Values from experiment

formula, source, density [g/cm³]
NH4CNO, measured, 1.34
SiO2 (beta cristobalite), measured, 2.2
"V2AlC (MAX phase, theoretical density from lattice constants)", measured, 4.87
PbZn(VO4)(OH) (descloizite), measured, 6
CaHPO4, measured, 2.89
"Sr(IO3)2 (triclinic, 288 K)", measured, 5.045
"S (rhombic, specific gravity, water at 0 C = 1)", measured, 2.07
"CoCl2 (R-3m, C19)", measured, 3.367
Al2O3 (theoretical (fully dense)), measured, 3.97
Ca4Fe2Si6O15(OH)6 (tungusite), measured, 2.59
Si2Te3 (hexagonal), measured, 4.5
"I2 (from specific gravity, 293 K)", measured, 4.9
U8O19 (monoclinic), measured, 11.34
"KMg3(AlSi3O10)(OH)2 (phlogopite, natural mineral sample)", measured, 2.82
"TiO2 (P42/mnm, rutile)", measured, 4.239
"MgSO3(H2O)6 (hexagonal, calculated crystallographic density)", measured, 1.723
"InPO4 (orthorhombic, calculated from lattice parameters)", measured, 4.91
"HfC (Fm-3m, rock salt, theoretical density)", measured, 12.67
"Zn5(OH)8Cl2(H2O) (R-3m, simonkolleite, measured specific gravity)", measured, 3.2
"KAlSi3O8 (orthoclase, monoclinic)", measured, 2.56
"Ba6Ca6Mg(CO3)13 (R-3, benstonite, calculated from X-ray cell)", measured, 3.695
CsI (CsCl type), measured, 4.5
"Ca(IO3)2 (P21/c, lautarite, calculated from X-ray cell)", measured, 4.48
La3Ge1.48Se7 (calculated from X-ray cell), measured, 5.839